RbSb
Band gap: 0.88 eV

Rb4CuSb2Cl12
Band gap: 0.9 eV